Laboratory data

compound & method & bond length [Å] \\
\hline
Tl2(Ba0.75Sr0.25)2Ca2Cu3O9.78 (I4/mmm, powder, Cu2-O2 in-plane, Tl site about 10% deficient, for Cu-O) & experiment & 1.924 \\
TiS3 (P21/m, ZrSe3 type, monoclinic, shortest metal-anion distance, for Ti-S) & experiment & 2.358 \\
Mn3SnC (cubic, low temperature, longer bonds, 0.33 of distribution, for Mn-C) & experiment & 2.029 \\
CuTe (CuTe type (oP4), for Cu-Te) & experiment & 2.63 \\
KAl2Br7 (bridging bond in M2X7 anion, for Al-Br) & experiment & 2.4 \\
TiO2 (Pbca, brookite, Ti-O(IIa) bond, longest, for Ti-O, 698 K) & experiment & 2.045 \\
FeP4 (monoclinic, average, P atoms with two P neighbours, for P-P) & experiment & 2.209 \\
LiBr (face-centered cubic alkali halide, for Li-Br) & experiment & 2.75 \\
FeO (mean octahedral M-X distance, for Fe-O) & experiment & 2.1615 \\
OsSi2 (Cmce, OsSi2 type, shortest of several Os-Si distances, for Os-Si, 298 K) & experiment & 2.439 \\
Xe (cubic closest-packed, for Xe-Xe) & experiment & 4.41 \\
SbBr3 (α, three short bonds, for Sb-Br) & experiment & 2.5 \\
La0.8Ca0.2MnO3 (La-O2 bond, for La-O) & experiment & 2.482 \\
UOS (for U-O) & experiment & 2.34 \\
VF3 (rhombohedral, for V-F) & experiment & 1.95 \\
CoBr2 (CdX2 type (layered), for Co-Br) & experiment & 2.63 \\
VOMoO4 (NbOPO4 type, single short bond in distorted MO6 octahedron, for V-O) & experiment & 1.68 \\
MoO2 (distorted rutile, short metal-metal distance in chain, for Mo-Mo) & experiment & 2.5 \\
Pu (I4/mmm, δ', from linear fit to measured data, high purity, for Pu-Pu, 723 K) & experiment & 3.242 \\
BiI3 (R-3, BiI3 type, rhombohedral, for Bi-I) & experiment & 3.09 \\
Th(NO3)4(H2O)5 (water 2, H2, for O-H) & experiment & 0.96 \\
La (P63/mmc, double hcp, shorter of two near-neighbour distances, for La-La, 298 K) & experiment & 3.739 \\
AlF3(H2O)3 (P4/n, β (rosenbergite), bridging corner F, for Al-F) & experiment & 1.824 \\
LiAlSiO4 (β-eucryptite, average apparent distance, for Li-O, 803 K) & experiment & 2.063 \\
SmSI (R-3m, rhombohedral, for Sm-S) & experiment & 2.73 \\
Li2ZrF6 (for Zr-F) & experiment & 2 \\
Ba (Im-3m, bcc, for Ba-Ba, 298 K) & experiment & 4.35 \\
SiO2 (high quartz (β quartz), for Si-O) & experiment & 1.62 \\
Kr (Fm-3m, fcc, for Kr-Kr) & experiment & 4.01 \\
EuB6 (Pm-3m, CaB6 type, between B6 octahedra, for B-B) & experiment & 1.697 \\
PbMo6Se8 (R-3, rhombohedral, shortest intracluster distance, within Mo3 triangle, for Mo-Mo) & experiment & 2.697 \\
Na(NH3)2.3C26.9 (stage-2 graphite intercalation compound, for C-C) & experiment & 1.4264 \\